Values from experiment

[measured] Al6Si2O13 (powder, mullite, 71.2 wt% Al2O3, 28.6 wt% SiO2): unit cell = a = 7.546 Å, b = 7.692 Å, c = 2.883 Å
[measured] TlTiOPO4: unit cell = a = 12.89 Å, b = 6.49 Å, c = 10.6 Å
[measured] V2H (I41/amd, β1, tetragonal): unit cell = a = 6.001 Å, c = 6.619 Å
[measured] YbSe (Fm-3m, B1): unit cell = a = 5.933 Å
[measured] SmGaO3 (orthorhombic perovskite-like): unit cell = a = 5.369 Å, b = 5.52 Å, c = 7.65 Å
[measured] Ga2S3 (α, ordered defect wurtzite): unit cell = a = 6.37 Å, c = 18.05 Å
[measured] Pb3ZnNb2O9 (perovskite, 298 K): unit cell = a = 4.04 Å
[measured] Er2Si2O7 (powder, type D (monoclinic)): unit cell = a = 5.588 Å, b = 10.793 Å, c = 4.689 Å